Band gap
- U₃Au₃Sn₄: 0 eV
- UPt₂: 0 eV
- UIr₃B₂: 0 eV
- U₃Ir: 0 eV